- Fe (γ, fcc, for Fe): activation energy of diffusion (measured) 2.8 eV
- Th (β, for C, 1713 to 1988 K): activation energy of diffusion (measured) 1.1708 eV
- Ti (for H, 923 to 1273 K): activation energy of diffusion (measured) 0.38 eV
- Fe (δ, for Fe): activation energy of diffusion (measured) 2.64 eV
- Mo (bcc, for Mo): activation energy of diffusion (measured) 5 eV
- Ag (for Cu): activation energy of diffusion (measured) 2 eV
- GaAs (furnace anneal, evaporated GaAs:Zn2As3 source, for Zn, 873 to 1023 K): activation energy of diffusion (measured) 1.6 eV
- Ti (α, for H, 923 to 1123 K): activation energy of diffusion (measured) 0.55289 eV
- Si (interstitial diffusion, for Mn, 1173 to 1473 K): activation energy of diffusion (measured) 0.63 eV
- Pt (for Al, 1373 to 1872 K): activation energy of diffusion (measured) 2.01 eV
- Si (neutral defect component, equilibrium, for Al): activation energy of diffusion (measured) 3.41 eV
- CdTe (Cd saturated, for Cd, 933 to 1193 K): activation energy of diffusion (measured) 2.67 eV
- Fe (γ, for H): activation energy of diffusion (measured) 0.4315 eV
- Si (substitutional diffusion, intrinsic, for B): activation energy of diffusion (measured) 3.46 eV
- CaF2 (Fm-3m, fluorite, extrinsic, probably O-doped, for F): activation energy of diffusion (measured) 0.9 eV
- CdS (for S, 973 to 1173 K): activation energy of diffusion (measured) 1.9 eV
- Si (rapid thermal processing, from doped polysilicon layer, for As, along [100], 1323 to 1423 K): activation energy of diffusion (measured) 4.3 eV
- Si (directionally cast n-type bicrystal, for O, 873 to 1173 K): activation energy of diffusion (measured) 2.56 eV
- Cr (bcc, activation enthalpy of Snoek relaxation, interstitial solute jumps, for N): activation energy of diffusion (measured) 1.19 eV
- Pd (from jump frequency, above 100 K, for T): activation energy of diffusion (measured) 0.19 eV
- SiO2 (amorphous, film, Ga2O3 vapor, H2 + N2 + H2O, for Ga): activation energy of diffusion (measured) 4.17 eV
- CaWO4 (for Ca, 983 to 1393 K): activation energy of diffusion (measured) 0.991 eV
- NaCl (vacancy pair component, for Cl, 773 to 1023 K): activation energy of diffusion (measured) 2.54 eV
- Mo (bcc, self-diffusion, for Mo): activation energy of diffusion (measured) 4.53 eV